Measured properties

Ni2MnGa (Fm-3m, L2_1) by measurement -> elastic constant C11 136 GPa
Pb (Fm-3m, fcc, 298 K) by measurement -> elastic constant C11 49.7 GPa
SiC (cubic, 298 K) by measurement -> elastic constant C11 360 GPa
Mg (P63/mmc, Mg type (hcp)) by measurement -> elastic constant C11 59.3 GPa